Values from experiment

In the laboratory, MnBi2Te4 (4f5/2, for Bi) shows a core-level binding energy of 163.02 eV.
According to lab measurements, Cu2ZnSn(S0.3Se0.7)4 (3d, for Se) has a core-level binding energy of 54.4 eV.
In the laboratory, MgO (2p, for Mg) shows a core-level binding energy of 50.6 eV.
According to lab measurements, BaWO4 (powder, 4f7/2, for W) has a core-level binding energy of 34.64 eV.
According to lab measurements, Tb (4d5/2, for Tb) has a core-level binding energy of 148 eV.
According to lab measurements, Mg3Si4O10(OH)2 (talc, 2p, for Si) has a core-level binding energy of 103.13 eV.
According to lab measurements, Sr2RuO4 (3d5/2, bulk component, for Sr, 20 K) has a core-level binding energy of 132 eV.
According to lab measurements, Pt ((111) face, 4f7/2, surface level, for Pt) has a core-level binding energy of 70.6 eV.
In the laboratory, Cs2O4 (O 1s, average of database entries, for O) shows a core-level binding energy of 530.5 eV.
According to lab measurements, Ag (3d5/2, screen contact gridline on solar cell, unaged, for Ag) has a core-level binding energy of 368 eV.
In the laboratory, MoS2 (1T, 3d3/2, approximate, for Mo) shows a core-level binding energy of 231.1 eV.
In the laboratory, La (3d5/2 main peak, for La) shows a core-level binding energy of 835.6 eV.
In the laboratory, TiO2 (1s, for O) shows a core-level binding energy of 530 eV.
According to lab measurements, VC (2p, for V) has a core-level binding energy of 512.8 eV.
In the laboratory, Tc (4p3/2, for Tc) shows a core-level binding energy of 39.9 eV.
According to lab measurements, MnBi2Te4 (4f7/2, for Bi) has a core-level binding energy of 157.74 eV.